Measured properties

Mg2SiO4 (Pnma, forsterite, Mg(2)-O(3) bond, shorter pair, for Mg-O, 803 K) by measurement -> bond length 2.074 Å
BaBiO3 (C2/m, type 2 polymorph, monoclinic I2/m, Bi2-O2 bond, for Bi-O, 298 K) by measurement -> bond length 2.187 Å
RbH (for Rb-H) by measurement -> bond length 3.019 Å
NH4I3 (shorter bond in triiodide anion, for I-I) by measurement -> bond length 2.79 Å
ICl2AlCl4 (within ICl2+ cation, shorter bond, for I-Cl) by measurement -> bond length 2.26 Å
YBa2Cu4O8 (Cmmm, Y-124, Ba-O1 bond, four equal, for Ba-O) by measurement -> bond length 2.74 Å
Pu (γ, face-centred orthorhombic, for Pu-Pu, 508 K) by measurement -> bond length 3.026 Å
PbClBr (for Pb-Cl) by measurement -> bond length 3 Å
La2C3 (I-43d, Pu2C3 type, for C-C) by measurement -> bond length 1.32 Å
CdPr (CsCl type, for Cd-Pr) by measurement -> bond length 3.31 Å
Mn3SnC (cubic, low temperature, magnetically ordered phase, for Mn-C) by measurement -> bond length 1.997 Å
CsMnCl3(H2O)2 (non-bridging equatorial Cl, for Mn-Cl) by measurement -> bond length 2.5 Å
NdBa2Cu3O6.85 (Pmmm, orthorhombic, Nd-O(3), for Nd-O) by measurement -> bond length 2.472 Å
Zn (for Zn-Zn, 298 K) by measurement -> bond length 2.6694 Å
Mn2Sb (P4/nmm, Cu2Sb type, Mn(I)-Mn(I) distance, for Mn-Mn) by measurement -> bond length 2.88 Å
Ti (Im-3m, β (bcc), for Ti-Ti) by measurement -> bond length 2.86 Å
Au2Bi (Fd-3m, Cu2Mg type, for Au-Bi) by measurement -> bond length 3.3 Å
Tl4O3 (P21/m, monoclinic, shortest Tl3+-O distance in distorted octahedron, for Tl-O) by measurement -> bond length 2.2 Å
Ca4AlSi(SO4)F13(H2O)12 (Fd-3, chukhrovite, for S-O) by measurement -> bond length 1.477 Å
UBe13 (Fm-3c, NaZn13 type, Be(I) to Be(II), 12 bonds, for Be-Be, 10 K) by measurement -> bond length 2.16 Å
Mn2GeO4 (Pbam, high-pressure form, orthorhombic, mean of six nearest O, for Mn-O) by measurement -> bond length 2.19 Å
NaSn2F5 (terminal Sn-F, for Sn-F) by measurement -> bond length 2.08 Å
LaCl3 (P63/m, for La-Cl) by measurement -> bond length 2.9503 Å
BiPO4(H2O)0.5 (shortest of several Bi-O distances, for Bi-O) by measurement -> bond length 2.31 Å
(ClS)2N(MoCl5(NSCl)) (P21/c, in cation, N(2)-S(3), for N-S) by measurement -> bond length 1.52 Å
C (tetrahedral, for C-C) by measurement -> bond length 1.54 Å
Al4.5Si1.5O9.75 (Pbam, 3/2-mullite, octahedral Al1-O1, 4 bonds, average structure, for Al-O) by measurement -> bond length 1.896 Å
K2NaCrF6 (Fm-3m, powder, elpasolite, for K-F) by measurement -> bond length 2.926 Å
CsI2Br (within I2Br- ion, for I-Br) by measurement -> bond length 2.906 Å
Zn(N3)2(H2O)2.5 (P2/c, shorter of two Zn-O distances, for Zn-O) by measurement -> bond length 2.2 Å
Er2Ti2O7 (Fd-3m, pyrochlore, for Ti-O) by measurement -> bond length 1.955 Å
Ag2S (acanthite, quasi-linear Ag site, second bond, for Ag-S) by measurement -> bond length 2.45 Å